According to lab measurements, (ZrO2)0.92(Yb2O3)0.08 (cubic fluorite, for O) has an activation energy of ionic conduction of 0.75 eV.
According to lab measurements, Gd0.1Ce0.9O1.95 (ceramic, below 400 C, from sigma*T Arrhenius plot, sintered at 1400 C, for O) has an activation energy of ionic conduction of 0.77 eV.
In the laboratory, KF (Fm-3m, NaCl structure, close to melting point) shows an activation energy of ionic conduction of 2.4 eV.
In the laboratory, NaCl (low-temperature region, specimen-dependent, first specimen, for Na) shows an activation energy of ionic conduction of 0.99 eV.
According to lab measurements, NaAl11O17 (P63/mmc, β-alumina, for Na) has an activation energy of ionic conduction of 0.16 eV.
In the laboratory, KH2PO4 (undoped, below 180 C, for H) shows an activation energy of ionic conduction of 0.53 eV.
In the laboratory, La0.8Sr0.2Ga0.83Mg0.17O3 (ceramic, oxygen-deficient, O3-delta, for O) shows an activation energy of ionic conduction of 1.1 eV.
In the laboratory, Li0.33La0.56TiO3 (film, perovskite, epitaxial on NdGaO3(110), in-plane, for Li) shows an activation energy of ionic conduction of 0.35 eV.
According to lab measurements, (ZrO2)0.97(Y2O3)0.03 (ceramic, tetragonal, extrinsic, grain interior, from sigma*T Arrhenius plot, for O, 473 to 773 K) has an activation energy of ionic conduction of 0.92 eV.
In the laboratory, AgBr (cation vacancy contribution, for Ag, 293 to 453 K) shows an activation energy of ionic conduction of 0.87 eV.
According to lab measurements, AgBr (interstitial contribution, from sigma times T, for Ag, 293 to 453 K) has an activation energy of ionic conduction of 0.68 eV.
According to lab measurements, La2O3 (1273 to 1573 K) has an activation energy of ionic conduction of 1.9 eV.